{"formula": "PbTe (Fm-3m, altaite, 500 K)", "source": "experimental", "thermal conductivity [W/(m K)]": 1.8}
{"formula": "Cu (99.9% Cu, 973.15 K)", "source": "experimental", "thermal conductivity [W/(m K)]": 351}